{"formula": "NdS (Fm-3m, NaCl type, 298 K)", "source": "experimental", "unit cell": "a = 5.689 Å"}
{"formula": "CuGaGeS4 (tetragonal)", "source": "experimental", "unit cell": "a = 5.334 Å, c = 10.05 Å"}
{"formula": "CsReO4 (orthorhombic H0_4)", "source": "experimental", "unit cell": "a = 5.737 Å, b = 5.97 Å, c = 14.241 Å"}
{"formula": "SiO2 (P6222, high quartz)", "source": "experimental", "unit cell": "a = 4.999 Å, c = 5.457 Å"}
{"formula": "Ni2In (P63/mmc, B8_2)", "source": "experimental", "unit cell": "a = 4.19 Å, c = 5.16 Å"}
{"formula": "CuCl (cubic spinel-type, new form from slow evaporation in high vacuum)", "source": "experimental", "unit cell": "a = 8.265 Å"}
{"formula": "H2O (Fd-3m, ice Ic, 78 K)", "source": "experimental", "unit cell": "a = 6.358 Å"}
{"formula": "Co3C", "source": "experimental", "unit cell": "a = 4.52 Å, b = 5.08 Å, c = 6.73 Å"}
{"formula": "PbBi2S4 (galenobismutite, orthorhombic)", "source": "experimental", "unit cell": "a = 11.802 Å"}
{"formula": "Ba2GeSe4(H2O)9 (orthorhombic)", "source": "experimental", "unit cell": "a = 13.916 Å, b = 15.097 Å, c = 16.116 Å"}
{"formula": "TiTe2 (octahedral)", "source": "experimental", "unit cell": "a = 3.766 Å, c = 6.491 Å"}
{"formula": "C18.6TlBr3.4 (stage 2 graphite intercalation compound, c-axis identity period (layer repeat))", "source": "experimental", "unit cell": "c = 13.4 Å"}